Measured properties

(CuCl)Ca2NaNb4O13 (powder, tetragonal subcell, superlattice 2a x 2a x c, 298 K) by measurement -> unit cell a = 3.87 Å, c = 19.61 Å
Sm3Ni7B2 (P6/mmm, 298 K) by measurement -> unit cell a = 5.01 Å, c = 6.92 Å
CoAl (Pm-3m, β, B2, CsCl type, phase in Co-Al-W alloys) by measurement -> unit cell a = 2.88 Å
Ba2In2O5 (I4cm, tetragonal, intermediate high-temperature phase, existence disputed, 1198 to 1313 K) by measurement -> unit cell a = 6.04 Å, c = 17.07 Å
Ni50Mn30Ga20 (Fm-3m, L2_1 austenite, 324 K) by measurement -> unit cell a = 5.84 Å
Sr (P63/mmc, β, hcp, high-temperature phase) by measurement -> unit cell a = 4.31 Å, c = 7.05 Å
CaSO4(H2O)2 (monoclinic) by measurement -> unit cell a = 5.68 Å, b = 15.18 Å, c = 6.52 Å
CdCu1.5Ge0.5 (Fd-3m, MgCu2 type (λ2)) by measurement -> unit cell a = 7.12 Å
Mg2TiO4 (tetragonal) by measurement -> unit cell c = 8.41 Å
Ca(VO)2(PO4)2(H2O)5 (sincosite) by measurement -> unit cell a = 8.89 Å, c = 12.73 Å
Na0.9Ba0.1Ni0.05Nb0.95O3 (ceramic, orthorhombic perovskite, Amm2, nominal composition, 298 K) by measurement -> unit cell a = 3.94 Å, b = 5.53 Å, c = 5.58 Å
Gd2Ni2Ga (Mo2NiB2 type) by measurement -> unit cell a = 5.41 Å, b = 8.38 Å, c = 4.18 Å
Co(OH)2 (brucite type) by measurement -> unit cell a = 3.17 Å
BiCrO3 (perovskite) by measurement -> unit cell a = 3.9 Å, b = 3.87 Å, c = 3.9 Å
SrNa(PO3)3 (PbLi(PO3)3 type) by measurement -> unit cell a = 7.16 Å, b = 7.74 Å, c = 6.83 Å
Ni13P3Sn8 (powder, T4, triclinic Ni13P3Sn8 type) by measurement -> unit cell b = 21.51 Å
Ce2S3 (I-43d, γ, Th3P4-defect structure) by measurement -> unit cell a = 8.61 Å
SnBi6Te10 (trigonal, along c) by measurement -> unit cell c = 102.42 Å
Ca3SiO5 (R3m, pseudo-rhombohedral, hexagonal cell) by measurement -> unit cell a = 7 Å, c = 25 Å
Fe (Im-3m, δ, bcc, high-temperature phase, above 1403 C) by measurement -> unit cell a = 2.94 Å
KZrS2 (R-3m, powder, Ia (α-NaFeO2 type)) by measurement -> unit cell a = 3.72 Å, c = 22.2 Å
KMnF3 (monoclinic, distorted perovskite, pseudocubic perovskite cell, 78 K) by measurement -> unit cell c = 4.18 Å
Ge3SbInTe6 (trigonal) by measurement -> unit cell a = 4.2 Å, c = 62.16 Å
CuMoO4 (powder, α, 298 K) by measurement -> unit cell a = 9.87 Å, b = 6.76 Å, c = 8.34 Å